Experiment gives WCl6 a melting point of 283 °C.
Experiments find that Co3B (orthorhombic) has a melting point of 1110 °C.
Experiments find that Na4V2O7 has a melting point of 641 °C.
Experiment gives YGe2 a melting point of 1525 °C.
Experiments find that Sn (polycrystal, 99.98 wt% Sn, chill-cast) has a melting point of 231.9 °C.
Experiments find that Rh0.683Ni0.317 has a melting point of 1650 °C.
Experiments find that Cs3VCl6 has a melting point of 726 °C.
Experiments find that HgNa3 (incongruent) has a melting point of 34 °C.
Experiments find that Ba(OH)2(H2O)8 (loses its water at the same temperature) has a melting point of 78 °C.
Experiments find that CsVCl3 (hexagonal, CsNiCl3 type) has a melting point of 1084 °C.
Experiments find that TlClO4 (F-43m, cubic (H0_5 type)) has a melting point of 501 °C.
Experiments find that CdBr2 has a melting point of 571 °C.
Experiments find that OsCl5 has a melting point of 160 °C.
Experiments find that Se has a melting point of 222.8 °C.
Experiments find that ZrO2 (cubic) has a melting point of 2720 °C.
Experiments find that K2CrO4 has a melting point of 978 °C.
Experiments find that ZrB2 has a melting point of 3246 °C.
Experiment gives V2O5 (D8_7 orthorhombic) a melting point of 690 °C.
Experiments find that Cr23C6 (Fm-3m, D8_4) has a melting point of 1580 °C.
Experiment gives Ce2O2S (hexagonal) a melting point of 1950 °C.
Experiment gives Na2SO4(H2O)10 (incongruent (peritectic)) a melting point of 32 °C.
Experiments find that MgO (ceramic, 1 wt% LiF additive) has a melting point of 2800 °C.
Experiments find that CsBr (CsCl type) has a melting point of 639 °C.
Experiment gives CoO (approximate) a melting point of 1800 °C.
Experiments find that Cu2FeSnS4 (congruent) has a melting point of 860 °C.
Experiment gives N2O5 (solid) a melting point of 41 °C.
Experiment gives AlAs (F-43m, zincblende, at 1.0 atm vapour pressure) a melting point of 1740 °C.
Experiment gives LaZn4 a melting point of 871 °C.
Experiments find that Ba2MgCl6 (incongruent) has a melting point of 600 °C.
Experiment gives MoC a melting point of 2695 °C.
Experiment gives NbFe2 a melting point of 1650 °C.
Experiments find that GaP (under 32 atm vapour pressure) has a melting point of 1465 °C.